NdFeO3 is known to have a band gap of 2.06 eV.

Nd is a metallic conductor, and has no band gap.

What is the band gap of NdGa2? It has none, as it is a metal.

NbO is a metal, with no band gap.